Reported measurements

In the laboratory, Ba2NaNb5O15 (tungsten bronze) shows a refractive index of 2.37.
In the laboratory, (NH4)3ScF6 (at 589 nm, in the basal plane) shows a refractive index of 1.47.
According to lab measurements, SiN (film, at 1550 nm, LPCVD film, nominal composition) has a refractive index of 2.2.
In the laboratory, Mg7Si8O22F2 (at 589 nm, greatest principal value) shows a refractive index of 1.598.
According to lab measurements, Ba1.79Na0.89K0.06Ca0.03Fe0.18Al4.69Si11.25O32(H2O)12.8 (at 589 nm, harmotome, middle principal value) has a refractive index of 1.509.
In the laboratory, K2Ni(SO4)2(H2O)6 (at 434 nm, middle principal value) shows a refractive index of 1.5015.
According to lab measurements, NaAlSi2O6(H2O) (at 589 nm, analcite) has a refractive index of 1.486.
In the laboratory, KCu3(SO4)2OCl (Pna21, at 589 nm, kamchatkite, least principal value) shows a refractive index of 1.695.
In the laboratory, Na2Ca2(SiO3)3 (at 589 nm, greatest principal value) shows a refractive index of 1.599.
According to lab measurements, Bi4(GeO4)3 (eulytine, 298 K) has a refractive index of 2.07.
In the laboratory, Na4B10O17(H2O)7 (at 589 nm, nasinite, greatest principal value) shows a refractive index of 1.524.
In the laboratory, LiNbO3 (at 600 nm, grown from stoichiometric melt, Li/Nb = 1.000, along c, 293 K) shows a refractive index of 2.2082.
In the laboratory, GaAs (at THz frequencies, about 1-2 THz) shows a refractive index of 3.6.
In the laboratory, NH4H2PO4 (at 632.8 nm, along c) shows a refractive index of 1.4792.
In the laboratory, (ZrO2)0.91(Y2O3)0.09 (at 435.8 nm, cubic) shows a refractive index of 2.2224.
In the laboratory, Pd (at 443 nm) shows a refractive index of 1.29.
In the laboratory, LiAlSiO4 (at 589 nm, orthorhombic, greatest principal value) shows a refractive index of 1.586.
In the laboratory, Cr (at 650 nm, polished bulk metal) shows a refractive index of 3.94.
In the laboratory, Al(UO2)2(PO4)2(OH)(H2O)8 (C2/c, at 589 nm, threadgoldite, greatest principal value) shows a refractive index of 1.588.
According to lab measurements, SiO2 (amorphous, at 3300 nm, fused silica) has a refractive index of 1.412.
In the laboratory, KCo(NH3)2(NO2)4 (middle principal value) shows a refractive index of 1.716.
In the laboratory, MgF2 (ceramic, at 2000 nm, Irtran-1) shows a refractive index of 1.4.
In the laboratory, KCl (at 420 nm) shows a refractive index of 1.507.
In the laboratory, PbMoO4 (n_infinity, electronic long-wavelength limit, along c) shows a refractive index of 2.127.
According to lab measurements, KNO3 (at 687 nm, orthorhombic, greatest principal value) has a refractive index of 1.4994.
According to lab measurements, Mg2Si has a refractive index of 3.65.
In the laboratory, LiNbO3 (at 450 nm, along c) shows a refractive index of 2.2765.
According to lab measurements, SiO2 (at 589 nm, α-quartz, average over crystal directions) has a refractive index of 1.5485.
According to lab measurements, YAlO3 (at 633 nm, greatest principal value) has a refractive index of 1.947.
According to lab measurements, Al (film, at 560 nm, approximate) has a refractive index of 1.02.
According to lab measurements, Cu(UO2)2(PO4)2(H2O)8 (P4/nmm, at 440 nm, metatorbernite, in the basal plane) has a refractive index of 1.649.
In the laboratory, Ge (amorphous, film, in infrared transparent range) shows a refractive index of 4.4.